Laboratory data

- Tl (Im-3m, β, bcc (A2), for Tl, 513 to 548 K): diffusion prefactor D0 (experimental) 0.7 cm²/s
- Co (for Zn, 1396 to 1573 K): diffusion prefactor D0 (experimental) 0.08 cm²/s
- Si (intrinsic diffusivity, used in concentration-dependent diffusion relations, for B): diffusion prefactor D0 (experimental) 3.17 cm²/s
- Nb (for Zr): diffusion prefactor D0 (experimental) 0.57 cm²/s
- Pt (dilute, for Ni): diffusion prefactor D0 (experimental) 0.00078 cm²/s
- Al (for Ag, 723 to 905 K): diffusion prefactor D0 (experimental) 0.08 cm²/s
- Al (polycrystal, for Nd, 723 to 903 K): diffusion prefactor D0 (experimental) 4.8e-07 cm²/s
- Ge (for Cd, 1033 to 1188 K): diffusion prefactor D0 (experimental) 1.75e+09 cm²/s
- Ni (fcc, assessed from compiled data, bulk lattice diffusion, for Ni, 298 to 1728 K): diffusion prefactor D0 (experimental) 2.3 cm²/s
- Ge (intrinsic, for Ge, 822 to 1164 K): diffusion prefactor D0 (experimental) 24.8 cm²/s
- NiAl (Pm-3m, B2, for Ni): diffusion prefactor D0 (experimental) 4.5 cm²/s
- Nb (Im-3m, bcc, for N): diffusion prefactor D0 (experimental) 0.063 cm²/s
- Fe (α, for Fe): diffusion prefactor D0 (experimental) 2.76 cm²/s
- Fe0.6Pt0.4 (polycrystal, for Pt, 1053 to 1693 K): diffusion prefactor D0 (experimental) 1.3 cm²/s
- InSb (for Fe): diffusion prefactor D0 (experimental) 1e-07 cm²/s
- Si (substitutional diffusion, intrinsic, for B): diffusion prefactor D0 (experimental) 0.76 cm²/s
- Sn (for Sn, in the basal plane, 455 to 500 K): diffusion prefactor D0 (experimental) 21 cm²/s
- Nb (above 273 K, for H): diffusion prefactor D0 (experimental) 0.0005 cm²/s
- SiC (with activation energy 6.1 eV, for Al): diffusion prefactor D0 (experimental) 8 cm²/s
- Si (intrinsic diffusion, for B): diffusion prefactor D0 (experimental) 3.17 cm²/s
- Ca (for Ca): diffusion prefactor D0 (experimental) 8.3 cm²/s
- Cu2O (at oxygen pressure 1e-4 atm, for O, 1060 to 1309 K): diffusion prefactor D0 (experimental) 1.69e-05 cm²/s
- Na (for Na, 273 to 367 K): diffusion prefactor D0 (experimental) 0.242 cm²/s
- Cu (protium, absence of trapping, for H): diffusion prefactor D0 (experimental) 0.01 cm²/s
- Fe (for Mn, 1073 to 1173 K): diffusion prefactor D0 (experimental) 0.35 cm²/s
- NaAlSi3O8 (for O, 723 to 1023 K): diffusion prefactor D0 (experimental) 9.8e-06 cm²/s
- NiCr2O4 (for Fe): diffusion prefactor D0 (experimental) 0.0014 cm²/s
- ZnO (ceramic, for Zn, 1173 to 1623 K): diffusion prefactor D0 (experimental) 1.3 cm²/s